Measured properties

(ZrO2)0.97(Y2O3)0.03 (ceramic, tetragonal, extrinsic, grain interior, for O, 473 to 773 K) by measurement -> activation energy of ionic conduction 0.92 eV